Measured properties

Experiment gives As2O3 (at 589 nm, 6-coordinate polymorph) a refractive index of 1.9.
Experiments find that SiO2 (amorphous, at 10000 nm, vitreous silica) has a refractive index of 2.6.
Experiments find that MgAl2O4 (Fd-3m, at 589 nm, spinel, natural mineral) has a refractive index of 1.7.
Experiments find that LaF3 (at 404.65 nm, in the basal plane) has a refractive index of 1.6.
Experiments find that Al2SiO5 (at 589 nm, andalusite, greatest principal value) has a refractive index of 1.6.
Experiment gives ZnS (uniaxial polymorph, typical value, along c) a refractive index of 2.4.
Experiments find that Mn2P2O7 (C2/m, at 589 nm, middle principal value) has a refractive index of 1.7.
Experiment gives Mn2AsO4OH (at 589 nm, greatest principal value) a refractive index of 1.8.
Experiments find that Ba2NaNb5O15 (at 1064 nm, orthorhombic, tungsten bronze type, along b) has a refractive index of 2.3.
Experiments find that Na2ZrSi3O9(H2O)2 (at 589 nm, catapleiite, least principal value) has a refractive index of 1.6.
Experiments find that Zn2AsO4(OH) (at 589 nm, adamite, greatest principal value) has a refractive index of 1.8.
Experiments find that SiC (F-43m, at 467 nm, 3C) has a refractive index of 2.7.
Experiment gives Gd3Ga5O12 (Ia-3d, at 589 nm, garnet) a refractive index of 2.
Experiment gives As2S3 (at 589 nm, least principal value) a refractive index of 2.4.
Experiment gives Fe2O3 (R-3c, hematite) a refractive index of 3.
Experiments find that ZnSiF6(H2O)6 (at 656 nm, in the basal plane) has a refractive index of 1.4.
Experiments find that As40Se60 (amorphous, film, at 632.8 nm, before light exposure, film under 100 nm thick) has a refractive index of 3.
Experiments find that Al0.2Ga0.8As (at band gap photon energy) has a refractive index of 3.6.
Experiment gives TlBr (infrared) a refractive index of 2.3.
Experiment gives ZnS (film) a refractive index of 2.2.
Experiments find that Ni2(CO3)(OH)2(H2O) (at 589 nm, otwayite, greatest principal value) has a refractive index of 1.7.
Experiment gives EuSiO3 (at 589 nm, in the basal plane) a refractive index of 1.8.
Experiment gives Au (film, at 508 nm, electrolytically deposited) a refractive index of 0.91.
Experiment gives Bi4Si3O12 (at 589 nm, eulytite, cubic) a refractive index of 2.